| Crystal | $E_g$ (eV) |
|---|---|
| InGaZnO4 | 3.5 |
| BaZn(SeO3)2 | 3.8 |